| Crystal | E_g (eV) |
|---|---|
| La4InSbS9 | 2.07 |
| silver indium selenide (AgInSe2) | 1.23 |
| Ga0.2In0.8P | 1.54 |
| CsInSn2S6 | 2.47 |
| indium(III) oxide | 2.8 |
| CsInTe2 | 2.16 |